Experimental results

formula & method & unit cell \\
\hline
Y3Fe62B14 (Im-3m, 298 K) & experiment & a = 12.35 Å \\
NaNdSiO4 (hexagonal) & experiment & a = 10.91 Å, c = 8.87 Å \\
PdMg (Pm-3m, B2) & experiment & a = 3.17 Å \\
PbI2 (P-3m1, CdI2 type) & experiment & a = 4.54 Å \\
PrBa2Cu2.85Al0.15O7 (ceramic, oxygen content 7-δ) & experiment & a = 3.92 Å, b = 3.922 Å, c = 11.684 Å \\
CdSe0.57Te0.43 (F-43m, powder, sphalerite, nominal composition, coexisting with hexagonal phase) & experiment & a = 6.27 Å \\
Ag8SnSe6 (orthorhombic) & experiment & a = 7.917 Å \\
GdBa2Cu3O7 (ceramic, oxygen content not determined) & experiment & a = 3.855 Å, b = 3.872 Å \\